{"formula": "YbPdIn (P-62m, Fe2P type)", "source": "experimental", "unit cell": "a = 7.574 Å, c = 3.932 Å"}
{"formula": "FeSi (ε, cP8)", "source": "experimental", "unit cell": "a = 4.49 Å"}
{"formula": "Ga2Te3 (F-43m, zinc blende)", "source": "experimental", "unit cell": "a = 5.901 Å"}
{"formula": "DyGa2 (P6/mmm, AlB2 type)", "source": "experimental", "unit cell": "a = 4.206 Å"}
{"formula": "Ca2(SiO3)(OH)2 (hillebrandite)", "source": "experimental", "unit cell": "a = 3.639 Å, b = 16.311 Å, c = 11.829 Å"}
{"formula": "Sb2Tl7", "source": "experimental", "unit cell": "a = 11.613 Å"}
{"formula": "BaS2O6(H2O)2 (monoclinic)", "source": "experimental", "unit cell": "a = 10.67 Å, b = 6.64 Å, c = 10.49 Å"}
{"formula": "BaHg (Pm-3m, B2)", "source": "experimental", "unit cell": "a = 4.131 Å"}
{"formula": "TiMn0.92Ir2.08B2 (P-62m, 298 K)", "source": "experimental", "unit cell": "a = 8.61 Å, c = 3.188 Å"}
{"formula": "SrAl3(PO4)(PO3OH)(OH)6 (goyazite)", "source": "experimental", "unit cell": "a = 7.015 Å"}
{"formula": "EuAl2S4 (orthorhombic, subcell)", "source": "experimental", "unit cell": "a = 10.045 Å, b = 10.029 Å, c = 6.02 Å"}
{"formula": "MnFe2O4 (Fd-3m, powder, spinel, hydrothermal, 32 nm crystallites)", "source": "experimental", "unit cell": "a = 8.489 Å"}
{"formula": "SmOFeAs (P4/nmm, undoped, 298 K)", "source": "experimental", "unit cell": "a = 3.94 Å, c = 8.496 Å"}
{"formula": "Sb2.5C60 (P-3)", "source": "experimental", "unit cell": "a = 17.2 Å, c = 24.2 Å"}
{"formula": "SiO2 (high quartz, high-temperature form)", "source": "experimental", "unit cell": "a = 5.01 Å, c = 5.47 Å"}
{"formula": "K3Co2F7 (I4/mmm, Sr3Ti2O7 type)", "source": "experimental", "unit cell": "a = 4.074 Å, c = 21.163 Å"}
{"formula": "NaNbO3 (cubic perovskite, 913 K)", "source": "experimental", "unit cell": "a = 3.942 Å"}
{"formula": "Cd2La8Si6O26 (apatite)", "source": "experimental", "unit cell": "a = 9.64 Å, c = 7.09 Å"}
{"formula": "Ca4La6(SiO4)6F2 (P63/m, apatite)", "source": "experimental", "unit cell": "a = 9.65 Å, c = 7.141 Å"}
{"formula": "YCo4B", "source": "experimental", "unit cell": "a = 5.02 Å, c = 6.875 Å"}
{"formula": "Mn1.24Fe0.76O3 (Ia-3, D5_3)", "source": "experimental", "unit cell": "a = 9.417 Å"}
{"formula": "Mg(H2O)6SnF6 (J6_1 type)", "source": "experimental", "unit cell": "a = 9.79 Å, c = 10.04 Å"}
{"formula": "Li3NbO4 (Fm-3m, powder, low-temperature form I, cation-disordered cubic)", "source": "experimental", "unit cell": "a = 4.212 Å"}
{"formula": "Nd2O3 (Ia-3, Mn2O3 type, low-temperature form)", "source": "experimental", "unit cell": "a = 11.05 Å"}
{"formula": "Zn2TeO3Br2 (orthorhombic)", "source": "experimental", "unit cell": "a = 10.545 Å, b = 16.093 Å, c = 7.724 Å"}
{"formula": "Na0.75Fe2(Si3.25Fe0.75O10)(OH)2 (powder, approximate value, hydrothermally synthesized)", "source": "experimental", "unit cell": "b = 9.25 Å"}
{"formula": "Sm2Fe15Ti2 (powder, rhombohedral 2:17 type, annealed, nominal alloy composition, minor alpha-Fe present)", "source": "experimental", "unit cell": "a = 8.661 Å, c = 12.603 Å"}
{"formula": "ZnGa2O4 (spinel, 298 K)", "source": "experimental", "unit cell": "a = 8.334 Å"}
{"formula": "Pu (δ, cF4, above 319 °C)", "source": "experimental", "unit cell": "a = 4.637 Å"}
{"formula": "Mn0.25NbS2 (hexagonal)", "source": "experimental", "unit cell": "a = 6.644 Å, c = 12.472 Å"}
{"formula": "Ca2P2O7 (β, tetragonal)", "source": "experimental", "unit cell": "a = 6.66 Å"}
{"formula": "Ba0.99Eu0.01Al3Si4N9 (monoclinic)", "source": "experimental", "unit cell": "a = 5.838 Å, b = 26.689 Å, c = 5.839 Å"}